Bandgap
- FeBe2: 0 eV
- Be22Mo: 0 eV